formula, source, Vickers hardness [GPa]
Al (fcc), experimental, 0.167
BaUO3 (cubic perovskite), experimental, 5.5
"Be (hcp, Meyer hardness, 1.08 HV, load about 2 N)", experimental, 1.62
"In2S3 (β, 50 g load)", experimental, 2.8
Ti3AlC2 (MAX phase), experimental, 4.9
"Al2O3 (ceramic, dense, fine-grained)", experimental, 20
"Si3N4 (ceramic, hot-pressed with 8 wt% Y2O3 sintering additive, 99.9% dense, 298 K)", experimental, 12.9
"Al2O3 (ceramic, 98% dense, 6 um grains)", experimental, 19